{"formula": "SiO2 (α quartz, 298 K)", "source": "experimental", "formation enthalpy [kJ/mol]": -910.94}
{"formula": "Li2UO4 (298.15 K)", "source": "experimental", "formation enthalpy [kJ/mol]": -1968.2}
{"formula": "FeSiO3", "source": "experimental", "formation enthalpy [kJ/mol]": -1205}
{"formula": "Ce2O2S (hexagonal, 298 K)", "source": "experimental", "formation enthalpy [kJ/mol]": -1696.6}
{"formula": "Cr3C2 (298 K)", "source": "experimental", "formation enthalpy [kJ/mol]": -85.4}
{"formula": "ICl (α, 298 K)", "source": "experimental", "formation enthalpy [kJ/mol]": -35.3}
{"formula": "La(NO3)3(H2O)4 (tetrahydrate)", "source": "experimental", "formation enthalpy [kJ/mol]": -2508.3}
{"formula": "Gd(IO3)3 (298.15 K)", "source": "experimental", "formation enthalpy [kJ/mol]": -1368}
{"formula": "Li2SO4(H2O) (298 K)", "source": "experimental", "formation enthalpy [kJ/mol]": -1730}
{"formula": "TlNO3 (298 K)", "source": "experimental", "formation enthalpy [kJ/mol]": -244}
{"formula": "CaSiO3 (α, 298 K)", "source": "experimental", "formation enthalpy [kJ/mol]": -1579}
{"formula": "Mg(OH)2 (298 K)", "source": "experimental", "formation enthalpy [kJ/mol]": -925}
{"formula": "Al18B4O33 (orthorhombic, 298 K)", "source": "experimental", "formation enthalpy [kJ/mol]": -17728}
{"formula": "CdTiO3 (298 K)", "source": "experimental", "formation enthalpy [kJ/mol]": -1231}
{"formula": "CsClO3 (298 K)", "source": "experimental", "formation enthalpy [kJ/mol]": -386}
{"formula": "CdSnP2", "source": "experimental", "formation enthalpy [kJ/mol]": -89.8}
{"formula": "MgSO4 (298.15 K)", "source": "experimental", "formation enthalpy [kJ/mol]": -1283.7}
{"formula": "Co0.68Al0.32(OH)2(CO3)0.16(H2O)0.779 (hydrotalcite, 298 K)", "source": "experimental", "formation enthalpy [kJ/mol]": -1044.2}
{"formula": "C (Fd-3m, diamond, 298.15 K)", "source": "experimental", "formation enthalpy [kJ/mol]": 2.093}
{"formula": "BaC2 (298 K)", "source": "experimental", "formation enthalpy [kJ/mol]": -74.057}
{"formula": "PuCl3 (hexagonal, 298 K)", "source": "experimental", "formation enthalpy [kJ/mol]": -962.3}
{"formula": "Na2S2O7 (298 K)", "source": "experimental", "formation enthalpy [kJ/mol]": -1938}
{"formula": "Cd(OH)2 (P-3m1, C6, 298 K)", "source": "experimental", "formation enthalpy [kJ/mol]": -557.4}
{"formula": "Li2NH (cubic, 298 K)", "source": "experimental", "formation enthalpy [kJ/mol]": -221}